composition, source, unit cell
Cs2LiBi(NO2)6, experimental, a = 10.94 Å
"Zr46Rh54 (Pm-3m, CsCl type)", experimental, a = 3.26 Å
Ta2O (tetragonal), experimental, "a = 6.63 Å, c = 4.75 Å"
"Rh0.4Co1.6MnSn (Fm-3m, L2_1 Heusler)", experimental, a = 6.05 Å
"La2CuO4 (powder, Abma setting, annealed 500 C in 600 psi O2, La2CuO4.00)", experimental, "a = 5.36 Å, b = 5.4 Å, c = 13.16 Å"
LiC18 (P6/mmm), experimental, "a = 4.29 Å, c = 7.07 Å"
Be13Mg (cF112), experimental, a = 10.17 Å
"MgZn2 (simple hexagonal, coherent precipitate in aged Mg-5.5Zn)", experimental, "a = 5.2 Å, c = 8.5 Å"
"Ag2O (Pn-3m, cubic)", experimental, a = 4.72 Å
"ClF3 (monoclinic, 173 K)", experimental, "a = 8.05 Å, b = 4.4 Å, c = 14.61 Å"
"ZnS (cubic, 300 K)", experimental, a = 5.41 Å
(La0.925Ba0.075)2CuO4 (orthorhombic), experimental, b = 3.8 Å
"PuZr2 (P-6m2, UZr2 type)", experimental, "a = 5.05 Å, c = 3.12 Å"
"Mg3Si4O10(OH)2 (talc, 2M1 mica)", experimental, "a = 5.29 Å, b = 9.16 Å, c = 18.95 Å"
"NdAu0.6Ga3.4 (I4/mmm, Al4Ba type)", experimental, "a = 4.31 Å, c = 10.3 Å"
"Fe (Im-3m, α, crystallites in annealed Fe-Zr-B multiphase sample, 298 K)", experimental, a = 2.87 Å
UO2(TeO3) (schmitterite), experimental, "a = 10.16 Å, b = 5.36 Å, c = 7.86 Å"
"CoZn13 (ξ, monoclinic)", experimental, "a = 13.31 Å, b = 7.54 Å, c = 4.99 Å"
Ca5(PO4)3F (hexagonal), experimental, "a = 9.37 Å, c = 6.88 Å"
TiO (cubic), experimental, a = 4.18 Å
"FeSi2 (P4/mmm, tetragonal)", experimental, "a = 2.68 Å, c = 5.13 Å"
"CeB4 (P4/mbm, UB4 type)", experimental, "a = 7.21 Å, c = 4.09 Å"
"Fe(ReO4)2 (P-3m1, trigonal)", experimental, "a = 5.77 Å, c = 6.13 Å"
RhSb3 (CoAs3 type), experimental, a = 9.23 Å
Li4UF8 (orthorhombic), experimental, "a = 9.96 Å, b = 9.88 Å, c = 5.99 Å"
Cs4PbCl6 (R-3c), experimental, "a = 13.18 Å, c = 16.64 Å"
"Fe0.953O (wustite, defect rock salt)", experimental, a = 4.31 Å
"LiNi0.5Co0.2Mn0.3O2 (powder, layered, hexagonal, 2.9% Ni in Li layer)", experimental, "a = 2.87 Å, c = 14.24 Å"
"K2Cd2(SO4)3 (orthorhombic, 298 K)", experimental, "a = 10.21 Å, b = 10.28 Å, c = 10.17 Å"
Nb0.815Rh0.185 (α Nb solid solution), experimental, a = 3.25 Å
"Fe0.64Mn0.36 (Fm-3m, polycrystal, austenite (γ), fcc, homogenized, 98.1 wt% austenite)", experimental, a = 3.56 Å
"Ba0.2Nd0.8CoO3 (powder, pseudocubic perovskite, doubled pseudocubic cell, nominal oxygen content)", experimental, a = 7.63 Å